Reported measurements

Experiment gives Mo (ideal, residual resistivity subtracted, 273 K) a resistivity of 4.84 μΩ cm. Experiments find that SN (polymeric (SN)x, along chain direction) has a resistivity of 250 μΩ cm. Experiments find that Cu (588 K) has a resistivity of 3.8 μΩ cm. Experiments find that Th (ideal, residual resistivity subtracted, 250 K) has a resistivity of 12.7 μΩ cm. Experiment gives CeRu2Si2 (I4/mmm, total resistivity, average of several specimens, in the basal plane, 295 K) a resistivity of 85 μΩ cm. Experiment gives K (ideal, residual resistivity subtracted, 273 K) a resistivity of 6.1 μΩ cm. Experiment gives Rh (973 K) a resistivity of 20 μΩ cm. Experiment gives UCd11 (300 K) a resistivity of 80 μΩ cm. Experiments find that Nb (99.2 wt% Nb, 0.3 wt% Ta, 298 K) has a resistivity of 16.4 μΩ cm. Experiment gives Bi2.14Sr1.77Ca0.92Cu2O8 (Tc 93 K, along a, 300 K) a resistivity of 1020 μΩ cm. Experiments find that Nd (ideal, residual resistivity subtracted, 80 K) has a resistivity of 25 μΩ cm. Experiments find that Pd (bulk) has a resistivity of 11 μΩ cm. Experiments find that Cu (soft (annealed), 293 K) has a resistivity of 1.75 μΩ cm. Experiment gives Rh (fcc, 273 K) a resistivity of 4.3 μΩ cm. Experiment gives NpN (Fm-3m, NaCl type, 298 K) a resistivity of 400 μΩ cm. Experiment gives Pb (Fm-3m, fcc, 99.94% Pb, copper-bearing, 293 K) a resistivity of 20.65 μΩ cm. Experiments find that Ir (printed as conductivity, 273 K) has a resistivity of 5 μΩ cm. Experiments find that Co (293 K) has a resistivity of 5.2 μΩ cm. Experiments find that Er (P63/mmc, hcp, 293 K) has a resistivity of 86 μΩ cm. Experiments find that Cr (273 K) has a resistivity of 11.8 μΩ cm. Experiments find that Al (electrical conductivity, 298 K) has a resistivity of 2.62 μΩ cm. Experiments find that Zn (in the basal plane, 293 K) has a resistivity of 5.81 μΩ cm. Experiment gives Mg (673 K) a resistivity of 12.1 μΩ cm. Experiment gives Ag (conductivity, electrolytic, 371.3 K) a resistivity of 2.062 μΩ cm. Experiments find that Ni2Si (bulk material, depends strongly on preparation) has a resistivity of 20 μΩ cm. Experiment gives NbN (polycrystal, pressed rod, 298 K) a resistivity of 200 μΩ cm. Experiments find that Cu (bulk) has a resistivity of 1.55 μΩ cm. Experiment gives Al (A5L conductor grade, 310 K) a resistivity of 3.02 μΩ cm. Experiment gives Fe (nominal value, reference material for 6-1000 K) a resistivity of 10 μΩ cm. Experiment gives BaPb0.7Bi0.3O3 (film, epitaxial single-crystal film on (100) SrTiO3) a resistivity of 800 μΩ cm. Experiment gives Ag (pure, annealed, 293 K) a resistivity of 1.63 μΩ cm. Experiment gives Fe0.052Ni0.948 (5 wt% Fe, 100 K) a resistivity of 3.34 μΩ cm.